Some typical values of the band gap are 2.05 eV for gallium selenide and 1.65 eV for CsHgSbSe3.